{"formula": "CrGeTe3 (exfoliated)", "source": "experimental", "Curie temperature [K]": 61}
{"formula": "La0.765Sm0.085K0.15MnO3", "source": "experimental", "Curie temperature [K]": 170}